{"formula": "LaCrAsO (checkerboard type)", "source": "lab-measured", "magnetic order": "antiferromagnetic"}
{"formula": "K2NiF4 (I4/mmm, K2NiF4 type)", "source": "lab-measured", "magnetic order": "antiferromagnetic"}
{"formula": "DyAlO3 (distorted perovskite)", "source": "lab-measured", "magnetic order": "antiferromagnetic"}
{"formula": "Ni2Mn0.75Cu0.25Ga (martensite, 300 K)", "source": "lab-measured", "magnetic order": "ferromagnetic"}